Reported measurements

Sr2Bi2O5 (powder) by measurement -> unit cell a = 14.293 Å, b = 6.171 Å, c = 7.648 Å
NdRu2Al10 (YbFe2Al10 type) by measurement -> unit cell a = 9.115 Å, b = 10.261 Å, c = 9.152 Å
Zr (Im-3m, bcc) by measurement -> unit cell a = 3.61 Å
Na2ZrSi3O9(H2O)2 (P63/mmc, catapleiite, hexagonal) by measurement -> unit cell a = 7.39 Å, c = 10.05 Å
LaFe6Al7 (Fm-3c, NaZn13 type, approximate composition, end of homogeneity range) by measurement -> unit cell a = 11.97 Å
Sr2TiO4 (K2NiF4 type) by measurement -> unit cell a = 3.88 Å, c = 12.6 Å
Cu26Nb2Sn6S32 (polycrystal, cubic, hot-pressed sintered compact) by measurement -> unit cell a = 10.877 Å
TlTaWO6 (powder, pyrochlore-related, 298 K) by measurement -> unit cell a = 10.36 Å